Experimental results

By experiment, one obtains for La0.65Pb0.35MnO3 (film, perovskite, 1 um film annealed at 850 C for 10 h, measured in 1 T) a Curie temperature of 354 K.
Measurements on Fe0.7Si0.3 (amorphous, film, ion-synthesized layer in Fe-implanted Si) yield a Curie temperature of 580 K.
By experiment, one obtains for Gd2Ni17 (disputed; another study reports about 600 K) a Curie temperature of 205 K.
By experiment, one obtains for NiMnF6 (R-3, LiSbF6 type) a Curie temperature of 39 K.
Measurements on MnFe0.88Co0.07P0.51Si0.45B0.04 (from heating curve in 1 T, first-order transition) yield a Curie temperature of 316 K.
Measurements on Pd0.99Mn0.01 yield a Curie temperature of 3.4 K.
Measurements on Co2VAl (L2_1/B2, partial B2 disorder) yield a Curie temperature of 310 K.
By experiment, one obtains for Ho (P63/mmc, hcp, approximate) a Curie temperature of 20 K.
Measurements on Fe0.5Ni0.5 (alloy, 50% each) yield a Curie temperature of 803 K.
By experiment, one obtains for GdRuSi (P4/nmm, CeFeSi type) a Curie temperature of 78 K.
Measurements on FeCr2O4 (chromite, normal spinel) yield a Curie temperature of 90 K.
Measurements on FeGe (P213, B20, helimagnetic ground state) yield a Curie temperature of 280 K.
By experiment, one obtains for FePd3 (ordered FePd3, fcc, ordered, 27 at.% Fe) a Curie temperature of 500 K.
Measurements on CuMg0.5Mn1.5O4 yield a Curie temperature of 57 K.
Measurements on Eu6C60 yield a Curie temperature of 12 K.
Measurements on TbZn yield a Curie temperature of 206 K.
By experiment, one obtains for Mn5Ge3C0.6 (film, 15 nm epitaxial film on Ge(111)) a Curie temperature of 425 K.
By experiment, one obtains for MnAs (P63/mmc, first-order transition) a Curie temperature of 313 K.
Measurements on TlFe4Sb12 (Im-3, filled skutterudite) yield a Curie temperature of 80 K.
By experiment, one obtains for Gd5Si2Ge2 (first-order magnetostructural transition, orthorhombic to monoclinic) a Curie temperature of 265 K.
By experiment, one obtains for Dy (hexagonal) a Curie temperature of 90 K.
By experiment, one obtains for HoZn (Pm-3m, CsCl type) a Curie temperature of 80 K.
Measurements on La0.55Ca0.45MnO3 (perovskite) yield a Curie temperature of 230 K.
By experiment, one obtains for TmPt2Al3 (Cmmm, YPt2Al3 type) a Curie temperature of 4.7 K.
Measurements on Ce0.67Th0.33Al3 yield a Curie temperature of 6 K.
By experiment, one obtains for CoMn2O4 (tetragonal spinel (c/a > 1)) a Curie temperature of 85 K.
By experiment, one obtains for KVCr(CN)6 a Curie temperature of 376 K.
By experiment, one obtains for Fe0.65Ni0.35 a Curie temperature of 520 K.
Measurements on La0.7Ca0.3MnO3 (film) yield a Curie temperature of 250 K.
Measurements on Er (ferromagnetic to antiferromagnetic transition) yield a Curie temperature of 20 K.
By experiment, one obtains for La0.7Ca0.3MnO3 (ceramic, orthorhombic perovskite) a Curie temperature of 263 K.
By experiment, one obtains for La0.7Sr0.3Mn0.8Ti0.2O3 a Curie temperature of 132 K.